Values from experiment

[measured] PdNiAs (at 700 nm, majakite): reflectance = 58.5 %
[measured] As (at 625 nm, native arsenic, mean over natural sample, unpolarised light): reflectance = 43.3 %
[measured] Pb5Sb4S11 (at 640 nm, boulangerite, monoclinic, polarised perpendicular to c (Rg), in the basal plane): reflectance = 38 %
[measured] Pd (at 450 nm): reflectance = 54 %
[measured] NaCl (at 620 nm): reflectance = 4.5 %
[measured] FeS (at 590 nm, mean reflectance): reflectance = 37 %
[measured] Ag3Sb (Pmm2, at 640 nm, dyscrasite, R2, maximum for polarised light): reflectance = 63.1 %
[measured] Se (P3121, at 700 nm, trigonal, in the basal plane): reflectance = 26.3 %
[measured] Sb2AsS2 (at 440 nm, pääkkönenite, R1, polished section, lower of two polarisations): reflectance = 40.9 %
[measured] FeTe2 (Pnnm, at 580 nm, frohbergite, R1, lower of bireflectance pair): reflectance = 50.7 %
[measured] ZnS (P63mc, at 640 nm, wurtzite): reflectance = 16.1 %
[measured] Cu6PbO8 (at 470 nm, murdochite): reflectance = 16.3 %
[measured] SnS (Pnma, at 400 nm, herzenbergite, R1, lower of two polarisations): reflectance = 45.9 %
[measured] As2S3 (amorphous, at 32500 nm): reflectance = 38 %
[measured] Cu (at 750 nm): reflectance = 98 %
[measured] Cu7Hg6 (at 640 nm, kolymite): reflectance = 75.3 %